Experimental results

## CeB6
Experimental results
Néel temperature: 2.1 K

## FeF3 (hexagonal tungsten bronze, approximate)
Experimental results
Néel temperature: 97 K

## Cr0.947Co0.053
Experimental results
Néel temperature: 297 K

## Fe0.9Mn0.1PO4 (Pnma, η (heterosite))
Experimental results
Néel temperature: 107 K

## Tb (hexagonal)
Experimental results
Néel temperature: 226 K

## Ce (β)
Experimental results
Néel temperature: 13 K

## ErH2 (Fm-3m, fluorite type)
Experimental results
Néel temperature: 2.3 K

## Tb0.9Ho0.1 (onset of helical order)
Experimental results
Néel temperature: 221 K

## Er0.25Dy0.75 (basal plane helix)
Experimental results
Néel temperature: 158 K

## Lu2Ru2O7 (Fd-3m, pyrochlore, canted antiferromagnet)
Experimental results
Néel temperature: 75 K

## FeO (Fm-3m, NaCl type, real samples are iron-deficient)
Experimental results
Néel temperature: 198 K

## KMnF3
Experimental results
Néel temperature: 88 K

## Cu3Eu(SeO3)2O2Cl (Pmmn, powder, francisite)
Experimental results
Néel temperature: 36 K

## LaTiO3
Experimental results
Néel temperature: 125 K

## Ni2MnAl (B2/L2_1, slow-cooled)
Experimental results
Néel temperature: 300 K

## CeB6 (approximate; antiferroquadrupolar phase above, up to 3.2 K)
Experimental results
Néel temperature: 2.3 K